Experiments find that Ba2NaNb5O15 (orthorhombic 2mm) has a piezoelectric coefficient e24 of 3.4 C/m².